What is the band gap of Ag₂SrGeS₄? It is about 1.73 eV.

It takes around 2.0 eV to lift an electron across the band gap of Ag₂MnSnS₄.

Take the band gap of Ag₂PbSiS₄ to be about 1.87 eV.

AgBi₂ has no band gap: it is a metal.

The band gap of Ag₃Sn is 0 eV, as it is metallic.

It takes 1.68 eV to lift an electron across the band gap of silver chromite.